Measured properties

formula & method & band gap [eV] \\
\hline
InAs (Varshni fit extrapolated to 0 K, 0 K) & experiment & 0.4 \\
FeSi2 (orthorhombic β, direct, 298 K) & experiment & 0.85 \\
Hg0.805Cd0.195Te (direct, 77 K) & experiment & 0.09 \\
GaAs (direct, 300 K) & experiment & 1.39 \\